- GaN (P63mc, wurtzite, direct, Varshni fit extrapolated to 0 K, 0 K): band gap (measured) 3.51 eV
- ZnO (low temperature, low-temperature optical spectroscopy): band gap (measured) 3.44 eV
- NaI: band gap (measured) 5.86 eV
- ZnSe (direct, unstrained, 0 K): band gap (measured) 2.82 eV
- PbSe (Fm-3m, NaCl type, direct, at L point, 77 K): band gap (measured) 0.17 eV
- InN (P63mc, film, 1.2e+18 carriers per cm³, wurtzite, n-type, In-face, renormalized gap, corrected for band filling, spectroscopic ellipsometry): band gap (measured) 0.62 eV
- AlAs (indirect, X-point minimum): band gap (measured) 2.17 eV
- NaCl (approximate value): band gap (measured) 8.5 eV